{"formula": "Tl2Ba2CuO6 (Cmce, polycrystal, 2201, zero resistance, oxygen-variable, furnace cooled in air, then Ar annealed at 450 C)", "source": "measured", "superconducting temperature [K]": 48}